Values from experiment

composition, source, unit cell
"Pr3Co13B2 (P6/mmm, 298 K)", measured, a = 5.092 Å
"DyRh1.1Sn3.6 (phase III, face-centred cubic)", measured, a = 13.75 Å
Mn3O4 (tetragonal spinel), measured, c = 9.45 Å
Pb2P2S6 (monoclinic), measured, "a = 6.596 Å, b = 7.454 Å, c = 9.385 Å"
CePt2In7 (I4/mmm), measured, "a = 4.602 Å, c = 21.601 Å"
"Ca12Al14O33(H2O) (cubic, hydrated C12A7, about 1.4 wt% water)", measured, a = 11.975 Å
Tl3Fe(CN)6 (face-centred cubic), measured, a = 10.83 Å
"EuSF (P4/nmm, PbFCl type)", measured, "a = 3.874 Å, c = 6.735 Å"
Ba3P6O18(H2O)8, measured, "a = 20.98 Å, b = 7.227 Å, c = 17.44 Å"
"CuPb13Sb7S24 (meneghinite, orthorhombic, alternative axis setting)", measured, "a = 11.29 Å, c = 4.12 Å"
"FeS (troilite, hexagonal 2C)", measured, "a = 5.965 Å, c = 11.75 Å"
"Co2Yb (Fd-3m, C15 Cu2Mg type)", measured, a = 7.06 Å
Al2SiO5 (andalusite), measured, "a = 7.796 Å, b = 7.898 Å, c = 5.558 Å"
"LiEr9(SiO4)6O2 (P63/m, powder, apatite)", measured, "a = 9.316 Å, c = 6.696 Å"
"Ni3Se2 (R32, α, heazlewoodite type)", measured, a = 6.029 Å
Pb3(SeO3)2I2 (monoclinic), measured, "a = 13.493 Å, b = 5.736 Å, c = 14.188 Å"
Fe2Ge (NiAs type), measured, a = 4.04 Å
Al5Mn13O28(H2O)8 (hexagonal), measured, "a = 8.59 Å, c = 9.7 Å"
"Tm3Ni13B2 (P6/mmm, 298 K)", measured, c = 10.865 Å
"KCl (powder, value used as diffraction calibration standard)", measured, a = 6.293 Å
"NaCr(SiO3)2 (ureyite (diopside type), 298 K)", measured, "a = 9.55 Å, b = 8.712 Å, c = 5.273 Å"
"Na2Po (Fm-3m, fluorite type)", measured, a = 7.473 Å
"UGa3 (Pm-3m, Cu3Au type)", measured, a = 4.247 Å
"LiH3(SeO3)2 (ferroelectric monoclinic, 298 K)", measured, "a = 6.26 Å, b = 7.89 Å, c = 5.43 Å"